Experimental results

compound	unit cell (measured)
Pb182Ag45Cu20As117S390 (lengenbachite, full coincidence unit cell)	b = 11.68 Å, c = 70.16 Å
Co (α, hcp)	a = 2.51 Å, c = 4.1 Å